Experimental results

Measurements on Ti5O9 (P-1, triclinic, mean of Ti(6) octahedron, for Ti-O, 298 K) yield a bond length of 2.006 Å.

By experiment, one obtains for PbFCl (P4/nmm, PbFCl type, four nearest Cl, for Pb-Cl) a bond length of 3.07 Å.

By experiment, one obtains for LaIr2Si2 (for Ir-Si) a bond length of 2.4 Å.

By experiment, one obtains for Co (for Co-Co) a bond length of 2.51 Å.

Measurements on KFeSe2 (C2/c, for Fe-Se) yield a bond length of 2.363 Å.

Measurements on Cu(NH3)2Cl2 (for Cu-N) yield a bond length of 1.95 Å.

By experiment, one obtains for Tl (for Tl-Tl) a bond length of 3.41 Å.

Measurements on CoSbS (Pbca, pararammelsbergite type, for Sb-S, 298 K) yield a bond length of 2.51 Å.